Values from experiment

According to lab measurements, Bi2Te2.7Se0.3 (polycrystal, n-type, nanograined, ball-milled, hot-pressed and re-pressed, 298 K) has a thermal conductivity of 1.16 W/(m K).

In the laboratory, Fe3Si (Fm-3m, BiF3 type) shows a thermal conductivity of 17 W/(m K).

In the laboratory, Zn (film, plating) shows a thermal conductivity of 111.1 W/(m K).

In the laboratory, TiC (ceramic, 98% TiC, 3-10% porosity, 373 K) shows a thermal conductivity of 33.5 W/(m K).